Values from experiment

According to lab measurements, Cu(UO2)3(SeO3)3(OH)2(H2O)7 (marthozite) has a unit cell of a = 16.4 Å, b = 17.2 Å, c = 6.98 Å.
According to lab measurements, TlFe3(SO4)2(OH)6 (dorallcharite, synthetic) has a unit cell of a = 7.33 Å.
In the laboratory, MoN0.43 (γ, face-centered cubic, quenched from above 700 C) shows a unit cell of a = 4.157 Å.
According to lab measurements, TiS (hexagonal NiAs superstructure, high-temperature form, annealed at 1000 C) has a unit cell of a = 3.417 Å, c = 26.4 Å.